Al2O3 (whiskers, typical manufacturer value) by measurement -> Young's modulus 400 GPa
Te (hexagonal) by measurement -> Young's modulus 42 GPa
UO2 (ceramic, sintered, 3-10% porosity) by measurement -> Young's modulus 180 GPa
PbS (from measured sound speeds, 300 K) by measurement -> Young's modulus 70.2 GPa
PbS (galena, isotropic mean value for mineral) by measurement -> Young's modulus 83.3 GPa
Fe (polycrystal, commercially pure iron, 293 K) by measurement -> Young's modulus 221.73 GPa
MgAl2O4 (ceramic, spinel, 3-10% porosity) by measurement -> Young's modulus 238 GPa
SiC (ceramic, hot-pressed with alumina additive, porosity below 2%) by measurement -> Young's modulus 410 GPa
Si ((100) face) by measurement -> Young's modulus 185.6 GPa
Fe (commercial purity, typical value, 298 K) by measurement -> Young's modulus 205 GPa
Ti (commercial purity, typical value, 298 K) by measurement -> Young's modulus 110 GPa
Ti (polycrystal, commercial purity, grade 2, tensile, 350 K) by measurement -> Young's modulus 100 GPa